Measured properties

GeO2 (298.15 K) by measurement -> heat capacity 52 J/(mol K)
TiO2 (P42/mnm, rutile, 298 K) by measurement -> heat capacity 55 J/(mol K)
Ga (273 to 289 K) by measurement -> heat capacity 26 J/(mol K)
MgO (Fm-3m, periclase, 298 K) by measurement -> heat capacity 38 J/(mol K)
SnO2 (P42/mnm, cassiterite, 298.15 K) by measurement -> heat capacity 53 J/(mol K)
S (α, mean over the range, 273 to 373 K) by measurement -> heat capacity 23 J/(mol K)
W (293 to 373 K) by measurement -> heat capacity 26 J/(mol K)
Ag (mean over 0 to 100 C, 273 to 373 K) by measurement -> heat capacity 25 J/(mol K)
(ZrO2)0.861(MgO)0.139 (Fm-3m, cubic, 298 K) by measurement -> heat capacity 54 J/(mol K)
Cu (technically pure, 298 K) by measurement -> heat capacity 24 J/(mol K)
As (gray, 298 K) by measurement -> heat capacity 25 J/(mol K)
Y3Al5O12 (300 K) by measurement -> heat capacity 372 J/(mol K)
EuPO4 (298 K) by measurement -> heat capacity 109 J/(mol K)
Si (Fd-3m) by measurement -> heat capacity 20 J/(mol K)
Mg(OH)2 (298 K) by measurement -> heat capacity 77 J/(mol K)
I2 (orthorhombic, 298 K) by measurement -> heat capacity 54 J/(mol K)